Reported measurements

According to lab measurements, (Mg0.92Fe0.075)2SiO4 (olivine, Hill average of single-crystal constants, 298 K) has a transverse speed of sound of 4.892 km/s.
According to lab measurements, Pb0.05Sn0.95Te (Fm-3m, NaCl type, polarised along [001], along [110], 298 K) has a transverse speed of sound of 1.47 km/s.
According to lab measurements, Mg1.86Fe0.14SiO4 (olivine, displacement along [-101], along [101]) has a transverse speed of sound of 5.53 km/s.
In the laboratory, CsAl(SO4)2(H2O)12 (cubic, Hill average of single-crystal constants, 298 K) shows a transverse speed of sound of 2.024 km/s.
According to lab measurements, CaGeO3 (perovskite, isotropic aggregate value) has a transverse speed of sound of 4.59 km/s.
In the laboratory, NaI (cubic, along [111], 298 K) shows a transverse speed of sound of 1.62 km/s.
According to lab measurements, NH4I (Fm-3m, polycrystal, B1) has a transverse speed of sound of 1.31 km/s.
According to lab measurements, CdS (P63mc, wurtzite) has a transverse speed of sound of 1.84 km/s.
In the laboratory, Mg2SiO4 (forsterite, displacement along [001], along [010]) shows a transverse speed of sound of 4.521 km/s.
In the laboratory, UO2 (Fm-3m, fluorite, Hill average of measured single-crystal constants, 296 K) shows a transverse speed of sound of 2.757 km/s.
In the laboratory, TeO2 (shear wave propagating along [110], along [110]) shows a transverse speed of sound of 0.62 km/s.
According to lab measurements, NaAlSi2O6 (jadeite) has a transverse speed of sound of 4.75 km/s.